Measured properties

| compound | refractive index, measured |
|---|---|
| ZnSO4(H2O) (C2/c, at 589 nm, gunningite, least principal value) | 1.57 |
| CaCO3 (Pnma, at 643 nm, aragonite, least principal value, 291 K) | 1.5284 |
| SiO2 (amorphous, film, TEOS deposition at 700 C) | 1.46 |
| Al(OH)3 (at 589 nm, gibbsite, least principal value, 298 K) | 1.566 |